Values from experiment

[measured] MnFe2O4 (jacobsite): density = 5.1 g/cm³
[measured] CdS (P63mc, greenockite, from specific gravity): density = 4.82 g/cm³
[measured] CaMgSi2O6 (C2/c, diopside): density = 3.31 g/cm³
[measured] FeCO3 (siderite, mineral, from specific gravity): density = 3.9 g/cm³